Laboratory data

## GaAs (double donor, +/++, As on Ga site, for As antisite)
Experimental results
defect level above the valence band: 0.52 eV